Values from experiment

PbTiO3 (approximate) | measured | spontaneous polarisation 80 μC/cm²